Laboratory data

- Ti (298 K): Vickers hardness (measured) 200 kgf/mm²
- C (Fd-3m, (001) face, diamond, natural type Ia, 1 kg load, along <110>, 293 K): Vickers hardness (measured) 8500 kgf/mm²
- Au (high purity, annealed): Vickers hardness (measured) 22 kgf/mm²
- Ni6AlTa (P63/mmc, τ3, hexagonal DO24, grains in as-solidified Ni-Al-Ta alloy, approximate): Vickers hardness (measured) 430 kgf/mm²
- Pt0.948Ge0.052 (2 wt% solute, solution-treated and water-quenched): Vickers hardness (measured) 265 kgf/mm²
- Al2O3 (microhardness): Vickers hardness (measured) 3100 kgf/mm²
- VC (film, HV0.02, pack-diffusion layer on X155CrVMo12-1 steel): Vickers hardness (measured) 2410 kgf/mm²
- Ir0.2Pt0.8 (annealed): Vickers hardness (measured) 200 kgf/mm²
- CaWO4 (scheelite, natural mineral, 100 g load): Vickers hardness (measured) 348 kgf/mm²
- Mg2Ca (second-phase crystals in Mg alloy, 523 K): Vickers hardness (measured) 91 kgf/mm²
- Pd77.5Ag6Si16.5 (amorphous): Vickers hardness (measured) 450 kgf/mm²
- Ca (Fm-3m, fcc, annealed, 100 g load, 298 K): Vickers hardness (measured) 17 kgf/mm²
- Pt (99.9% Pt, 293 K): Vickers hardness (measured) 55 kgf/mm²
- Ti: Vickers hardness (measured) 60 kgf/mm²
- Pt0.826Rh0.174 (10 wt% Rh, 293 K): Vickers hardness (measured) 90 kgf/mm²
- Al (pure, annealed): Vickers hardness (measured) 20 kgf/mm²